Measured properties

## Fe (sublimation energy at 0 K, 0 K)
Experimental results
cohesive energy: 4.2 eV per atom